| Compound | $E_g$ (eV) |
|---|---|
| WC | 0 |
| Y2FeC4 | 0 |